Reported measurements

LiSrAlF6 (Cr- or Ce-doped laser crystal, along c) | experimental | thermal conductivity 3.1 W/(m K)
KI (polycrystal, pressed at 8000 atm, 273 K) | experimental | thermal conductivity 2.9 W/(m K)
Bi (523 K) | experimental | thermal conductivity 7.5 W/(m K)
SiC (P63mc, 4H, 300 K) | experimental | thermal conductivity 350 W/(m K)
GaAs (298 K) | experimental | thermal conductivity 38 W/(m K)
Al2O3 (ceramic, hexagonal, 400 K) | experimental | thermal conductivity 27.2 W/(m K)
Ho (along c, 200 K) | experimental | thermal conductivity 20 W/(m K)
ZrC (298 K) | experimental | thermal conductivity 20.52 W/(m K)
Cd (hcp) | experimental | thermal conductivity 92.9 W/(m K)
PbBi2S4 (galenobismutite, 800 K) | experimental | thermal conductivity 0.65 W/(m K)
SiO2 (amorphous, fused quartz, 600 K) | experimental | thermal conductivity 1.75 W/(m K)
Al6Si2O13 (ceramic, mullite, 11.4% porosity, 300 K) | experimental | thermal conductivity 5.9 W/(m K)
EuB6 (ceramic, lattice part, Wiedemann-Franz electronic part subtracted, hot-pressed sample, 298 K) | experimental | thermal conductivity 15.1 W/(m K)
Si0.75Ge0.25 (film, crystalline film) | experimental | thermal conductivity 6.7 W/(m K)
Bi2Te3 (n-type, 3e17 cm-3 at 77 K, 150 K) | experimental | thermal conductivity 3.5 W/(m K)
Ge (lattice part, 300 K) | experimental | thermal conductivity 63 W/(m K)
Si3N4 (reinforcement particles) | experimental | thermal conductivity 28 W/(m K)
Ni0.78Cr0.22 (approximate value, 973 K) | experimental | thermal conductivity 23 W/(m K)
Cr (film, electroplated hard chromium) | experimental | thermal conductivity 51 W/(m K)
B4C (rhombohedral) | experimental | thermal conductivity 26 W/(m K)
Pd (annealed, 296 K) | experimental | thermal conductivity 72 W/(m K)
Ho (polycrystal, approximate, 298 K) | experimental | thermal conductivity 16 W/(m K)
CeO2 (ceramic, not fully dense, bulk density 6.20 g/cm3, 422 K) | experimental | thermal conductivity 9 W/(m K)
La2CaB10O19 (along [010]) | experimental | thermal conductivity 5.68 W/(m K)